Experimental results

Task: give the experimental result for Sr2AlTaO6 (ceramic, double-cell cubic perovskite, congruent).
Answer: melting point 1900 °C